- Ni (interdiffusion, 0-0.7 at.% Al, for Al, 1373 to 1553 K): activation energy of diffusion (lab-measured) 268 kJ/mol
- V (for U, 1373 to 1773 K): activation energy of diffusion (lab-measured) 257 kJ/mol
- Fe (polycrystal, α, paramagnetic, for Fe, 1067 to 1169 K): activation energy of diffusion (lab-measured) 282 kJ/mol
- Fe0.96Si0.04 (α, chemical interdiffusion, for Si, 1073 to 1673 K): activation energy of diffusion (lab-measured) 249 kJ/mol
- Hf (α, for Cr, 1183 to 2173 K): activation energy of diffusion (lab-measured) 214 kJ/mol
- V (bcc, divacancy term of two-exponential fit, for V): activation energy of diffusion (lab-measured) 359 kJ/mol
- Be (polycrystal, for V, 1173 to 1423 K): activation energy of diffusion (lab-measured) 243 kJ/mol
- Ni (for Ni): activation energy of diffusion (lab-measured) 279 kJ/mol
- CaAl2Si2O8 (anorthite, nominally dry, for O): activation energy of diffusion (lab-measured) 199 kJ/mol
- Fe (γ, approximate value, for Ni): activation energy of diffusion (lab-measured) 283 kJ/mol
- Er (for Er): activation energy of diffusion (lab-measured) 302 kJ/mol
- LiF (for F, 1003 to 1103 K): activation energy of diffusion (lab-measured) 289 kJ/mol